When CeIrIn5 (bulk transition) is measured, the superconducting temperature is 0.4 K.